By experiment, one obtains for MnSe ((111) face, along [11-2]) a Knoop hardness of 57 kgf/mm².
Measurements on CaCO3 (calcite, typical value) yield a Knoop hardness of 130 kgf/mm².